formula & method & reflectance [%] \\
\hline
Au (at 640 nm, native gold) & experiment & 88.1 \\
Pd (at 750 nm) & experiment & 66 \\
FeS2 (pyrite, white light, in air, polished section) & experiment & 51 \\
Fe (at 387.4 nm) & experiment & 57.6 \\
UO2 (Fm-3m, at 700 nm, uraninite) & experiment & 16 \\
AgCuS (Cmcm, at 400 nm, stromeyerite, R2, polished section) & experiment & 40 \\
Cd (at 1600 nm) & experiment & 95 \\
Sb2S3 (at 200 nm, stibnite, cleavage surface) & experiment & 51 \\